formula	static permittivity (experimental)
Al2O3 (sapphire, at 1 MHz, lower of two principal values)	9.4
Si (298 K)	12
FePb4Sb6S14 (jamesonite, at 24 GHz, 295 K)	50
Ba3Ti5Nb3Ta3O28 (ceramic, at 4.8 GHz)	40
K3Li2Nb5O15 (unclamped, in the basal plane)	309
C (diamond)	5.6
Be3Al2Si6O18 (beryl, along c, 298 K)	6.1
Sr(Ni0.5W0.5)O3 (ceramic, microwave frequency)	18
Ca5(PO4)3F (fluorapatite, at 1 kHz, melt-grown, 5 wt% CaF2 deficient, in the basal plane)	9.5
Ba0.5Sr0.5ZrO3 (ceramic, at 1.6 kHz, 293 K)	37
BP (zincblende, 300 K)	11
CsBr (Pm-3m, CsCl type)	6.7
S (0.1-1 kHz, along c, 298 K)	4.4
CoGa2O4 (Fd-3m, spinel)	9.2
Sr4KLiNb10O30 (tetragonal tungsten bronze, along c)	1200
SiO2	4.7